Values from experiment

According to lab measurements, KCl (2p3/2, charging-corrected, relative to vacuum, for K) has a core-level binding energy of 297.8 eV.

In the laboratory, LiNi0.5Mn1.5O4 (powder, ordered spinel, 2p3/2, Mn3+ component, made at 700 C with microwave, for Mn) shows a core-level binding energy of 642.2 eV.

In the laboratory, Cr (film, 2p3/2, cluster-deposited unoxidised metal, for Cr) shows a core-level binding energy of 574.1 eV.

In the laboratory, Na (1s, relative to vacuum level, for Na) shows a core-level binding energy of 1074 eV.

According to lab measurements, MoO3 (powder, α, orthorhombic, 3p3/2, for Mo) has a core-level binding energy of 398.9 eV.

According to lab measurements, Ni(OH)2 (film, 2p3/2, passive film on Ni, fitted component, for Ni) has a core-level binding energy of 856.6 eV.

According to lab measurements, As (3p1/2, for As) has a core-level binding energy of 146.2 eV.

In the laboratory, SrCO3 (powder, 1s, for O) shows a core-level binding energy of 531.5 eV.

According to lab measurements, Se (3d3/2, for Se) has a core-level binding energy of 55.47 eV.

In the laboratory, FeO (2p, for Fe) shows a core-level binding energy of 709.5 eV.

According to lab measurements, Se (3p1/2, for Se) has a core-level binding energy of 168 eV.

In the laboratory, Pb (Pb 4f7/2, for Pb) shows a core-level binding energy of 136.8 eV.

According to lab measurements, SiO2 (amorphous, film, 1s, thick bulk-like oxide on Si, for O) has a core-level binding energy of 534 eV.

According to lab measurements, MoO3 (3d5/2, for Mo) has a core-level binding energy of 232.8 eV.

In the laboratory, Tc (4p, for Tc) shows a core-level binding energy of 39 eV.

According to lab measurements, TiO2 (film, 2p3/2, untreated film, for Ti) has a core-level binding energy of 458.1 eV.

According to lab measurements, B2O3 (surface oxide on worn TiB2, for B) has a core-level binding energy of 191.9 eV.

In the laboratory, Ni (3s, for Ni) shows a core-level binding energy of 110.2 eV.

In the laboratory, Au (4f, lower-energy line of doublet, approximate, for Au) shows a core-level binding energy of 84 eV.

In the laboratory, Bi2MoO6 (powder, orthorhombic, 3d3/2, for Mo) shows a core-level binding energy of 235.73 eV.

In the laboratory, Y0.90Ca0.10MnO3 (1s, C 1s at 284.8 eV, for O) shows a core-level binding energy of 529.5 eV.

According to lab measurements, Mo (2p1/2, for Mo) has a core-level binding energy of 2625 eV.

In the laboratory, TiO2 (1s, referenced to C 1s at 285.0 eV, for O) shows a core-level binding energy of 529.4 eV.

In the laboratory, As (2s, for As) shows a core-level binding energy of 1527 eV.

According to lab measurements, HfO2 (4d5/2, for Hf) has a core-level binding energy of 215.8 eV.

According to lab measurements, Tb2O3 (5p, for Tb) has a core-level binding energy of 26 eV.

According to lab measurements, FeOOH (Fe 2p3/2, for Fe) has a core-level binding energy of 711.6 eV.

According to lab measurements, Sc2O3 (Sc 3p, for Sc) has a core-level binding energy of 31 eV.

In the laboratory, Pd (3d5/2, for Pd) shows a core-level binding energy of 334.8 eV.

According to lab measurements, FeO (Fe 2p3/2, for Fe) has a core-level binding energy of 709.7 eV.

In the laboratory, NaBiO3 (1s, for Na) shows a core-level binding energy of 1071.3 eV.

In the laboratory, Cd (4p, for Cd) shows a core-level binding energy of 63.9 eV.